Reported measurements

formula & method & shear modulus [GPa] \\
\hline
Cu (oxygen-free copper, 99% Cu) & experiment & 44 \\
Fe (220 K) & experiment & 84.7 \\
W (bcc, single-crystal <111> shear, (c11-c12+c44)/3, along [111]) & experiment & 157 \\
B2O3 (amorphous) & experiment & 7 \\
W (Im-3m, bcc, 298 K) & experiment & 155 \\
W (291 K) & experiment & 145 \\
SrSO4 (celestite, isotropic polycrystal average) & experiment & 21.4 \\
SiO2 (amorphous, vitreous silica, less than 100 ppm water, 200 K) & experiment & 30.6 \\
Al2O3 (ceramic, 99.5% alumina, >99% dense, microwave-annealed 1400 C, 40 mm tile) & experiment & 150.5 \\
MgO(Al2O3)2.61 (Fd-3m, spinel, Hill average from single-crystal elastic constants, 298 K) & experiment & 115.35 \\
CaMgSiO4 (Pnma, monticellite (olivine), isotropic average, 298 K) & experiment & 55.2 \\
NiTi (parent (austenite) phase) & experiment & 27 \\
Ni76P24 (amorphous, electrodeposited, 298 K) & experiment & 35 \\
Tb (hcp) & experiment & 22.8 \\
Al2O3 (298 K) & experiment & 160 \\
Hf (hcp) & experiment & 55.8 \\
Si & experiment & 68.9 \\
SrF2 (Hill average of single-crystal elastic constants, 300 K) & experiment & 34.6 \\
K2SO4 & experiment & 17.4 \\
Ti (commercially pure, 298 K) & experiment & 44.8 \\
BaSO4 (barite) & experiment & 23.8 \\
Fe & experiment & 80.8 \\
MgAl2O4 (cubic) & experiment & 108.5 \\
Ti3SiC2 (polycrystal, 298 K) & experiment & 144 \\